Reported measurements

Q: What standard entropy has been measured for BaSO4 (298.15 K)?
A: 132 J/(mol K).

Q: What standard entropy has been measured for ZnS (F-43m, sphalerite, 298.15 K)?
A: 57.7 J/(mol K).

Q: What standard entropy has been measured for NbF5 (298 K)?
A: 160.2 J/(mol K).

Task: give the experimental result for SnSe.
Answer: standard entropy 92 J/(mol K)

Q: What standard entropy has been measured for Na2SO4 (298 K)?
A: 149.5 J/(mol K).

Task: give the experimental result for SrCl2(H2O)1.
Answer: standard entropy 172 J/(mol K)

Task: give the experimental result for MgSiO3 (enstatite (orthorhombic), 298.15 K).
Answer: standard entropy 66.17 J/(mol K)

Q: What standard entropy has been measured for Al (298 K)?
A: 28.34 J/(mol K).

Task: give the experimental result for TlI (298 K).
Answer: standard entropy 127.86 J/(mol K)

Task: give the experimental result for C (P63/mmc, graphite, 298 K).
Answer: standard entropy 5.686 J/(mol K)

Q: What standard entropy has been measured for KCN (I, 298.15 K)?
A: 127.78 J/(mol K).

Q: What standard entropy has been measured for SiO2 (quartz, 298 K)?
A: 41.44 J/(mol K).

Q: What standard entropy has been measured for P (white, 298.15 K)?
A: 41.077 J/(mol K).

Q: What standard entropy has been measured for Mn3Si (cubic, 298 K)?
A: 103.8 J/(mol K).

Q: What standard entropy has been measured for FeCO3 (siderite, 298 K)?
A: 92.9 J/(mol K).

Task: give the experimental result for ZrBr4 (298 K).
Answer: standard entropy 224 J/(mol K)

Task: give the experimental result for SrBr2 (calorimetric, extrapolated below 60 K, 298 K).
Answer: standard entropy 143.4 J/(mol K)

Q: What standard entropy has been measured for V (298 K)?
A: 28.95 J/(mol K).

Task: give the experimental result for In (face-centred tetragonal, 298 K).
Answer: standard entropy 57.65 J/(mol K)

Q: What standard entropy has been measured for FeSO4(H2O)7 (298 K)?
A: 409 J/(mol K).

Q: What standard entropy has been measured for HfO2 (298 K)?
A: 59 J/(mol K).

Q: What standard entropy has been measured for W2B (tetragonal, 298 K)?
A: 66.9 J/(mol K).

Q: What standard entropy has been measured for Mg (298 K)?
A: 32.69 J/(mol K).

Q: What standard entropy has been measured for Fe3O4 (magnetite, 298 K)?
A: 146 J/(mol K).

Q: What standard entropy has been measured for Mg2V2O7 (298 K)?
A: 200.3 J/(mol K).

Q: What standard entropy has been measured for Fe2O3 (from free-energy function at 298.15 K, 298.15 K)?
A: 87.4 J/(mol K).

Task: give the experimental result for S (monoclinic).
Answer: standard entropy 32.43 J/(mol K)

Q: What standard entropy has been measured for Ag2SeO3 (derived from formation enthalpy and Gibbs energy, 298 K)?
A: 216.77 J/(mol K).

Task: give the experimental result for Na2MoO4(H2O)2 (298 K).
Answer: standard entropy 241 J/(mol K)

Task: give the experimental result for C (P63/mmc, graphite, 298 K).
Answer: standard entropy 5.8 J/(mol K)

Task: give the experimental result for GaAs (cubic, 298 K).
Answer: standard entropy 64.2 J/(mol K)

Task: give the experimental result for HgI2 (298 K).
Answer: standard entropy 170.7 J/(mol K)